Ni (Fm-3m, fcc, 300 K) was studied experimentally, and its bulk modulus equals 186.8 GPa.

As measured, Al2O3 (ceramic, typical, >99% Al2O3 sintered ceramic) is found to have a bulk modulus of 230 GPa.